Measured properties

Task: give the experimental result for SiC (acceptor, for Ga, 300 K).
Answer: defect level above the valence band 0.35 eV

Task: give the experimental result for Ge (second acceptor level, Cu2-, for Cu).
Answer: defect level above the valence band 0.33 eV

Task: give the experimental result for GaAs (-/-- transition, for Ga antisite).
Answer: defect level above the valence band 0.23 eV

Q: What defect level above the valence band has been measured for ZnS (for Zn vacancy)?
A: 1.1 eV.

Task: give the experimental result for Ge (acceptor, first hole, 0/-, for Au).
Answer: defect level above the valence band 0.16 eV

Q: What defect level above the valence band has been measured for CdTe (for Cd vacancy)?
A: 0.15 eV.

Task: give the experimental result for Si (interstitial Fe, for Fe).
Answer: defect level above the valence band 0.4 eV

Task: give the experimental result for GaN (P63mc, wurtzite, acceptor, Ga site, second of two levels, for Hg).
Answer: defect level above the valence band 0.8 eV

Q: What defect level above the valence band has been measured for Si (amorphous, film, amorphous, hydrogenated (a-Si:H), acceptor, hydrogenated amorphous silicon, for B)?
A: 0.3 eV.

Q: What defect level above the valence band has been measured for Si (donor, defect configuration uncertain, for Pd)?
A: 0.32 eV.

Task: give the experimental result for GaN (carbon on N site with interstitial hydrogen, for C_N-H_i complex).
Answer: defect level above the valence band 0.15 eV

Q: What defect level above the valence band has been measured for GaAs (acceptor, for Cr)?
A: 0.79 eV.

Task: give the experimental result for ZnSe (2+/1+ charge transition, approximate, low temperature, for Cr).
Answer: defect level above the valence band 2 eV

Task: give the experimental result for SrTiO3 (acceptor, Fe3+ on Ti site, approximate, for Fe, 973 K).
Answer: defect level above the valence band 0.6 eV

Q: What defect level above the valence band has been measured for Ge (diamond, acceptor, substitutional, for In)?
A: 0.0112 eV.

Task: give the experimental result for CdTe (acceptor, singly negative complex of Cl on Te site with Cd vacancy, Cl-doped, for Cd vacancy-Cl donor complex (A-centre)).
Answer: defect level above the valence band 0.12 eV

Task: give the experimental result for Ge (diamond, acceptor, substitutional, for B).
Answer: defect level above the valence band 0.0104 eV

Q: What defect level above the valence band has been measured for Ge (acceptor, lower level, for Ni)?
A: 0.23 eV.

Task: give the experimental result for Si (interstitial Fe with substitutional B, (+/0), for Fe-B pair).
Answer: defect level above the valence band 0.1 eV

Q: What defect level above the valence band has been measured for GaAs (double acceptor, second ionization, for Cu)?
A: 0.47 eV.

Task: give the experimental result for Si (double donor, substitutional, for Pd).
Answer: defect level above the valence band 0.14 eV

Task: give the experimental result for GaN (acceptor, -/0 level, Ga site, for Mg).
Answer: defect level above the valence band 0.223 eV

Task: give the experimental result for Si (acceptor, ionization energy, for In).
Answer: defect level above the valence band 0.16 eV

Q: What defect level above the valence band has been measured for GaN (yellow luminescence band at 2.2 eV, for C_N-O_N complex)?
A: 0.86 eV.

Q: What defect level above the valence band has been measured for Si (second donor (+/++), isolated lattice vacancy, approximate, for vacancy)?
A: 0.13 eV.

Task: give the experimental result for GaP (F-43m, zincblende, acceptor, for Cd).
Answer: defect level above the valence band 0.0965 eV

Task: give the experimental result for GaAs (for Cu).
Answer: defect level above the valence band 0.51 eV

Q: What defect level above the valence band has been measured for AlN (acceptor, approximate, for Mg, 10 K)?
A: 0.5 eV.

Q: What defect level above the valence band has been measured for ZnSe (acceptor, Cu on Zn site, neutral to singly negative, for Cu)?
A: 0.72 eV.

Q: What defect level above the valence band has been measured for GaAs (double donor, lower level, for As antisite on Ga site)?
A: 0.5 eV.

Q: What defect level above the valence band has been measured for Si (0/+ transition, emission activation energy, for interstitial iron-substitutional boron pair)?
A: 0.1 eV.

Q: What defect level above the valence band has been measured for GaAs (donor, one of two charge states, for EL2 defect (As antisite related))?
A: 0.75 eV.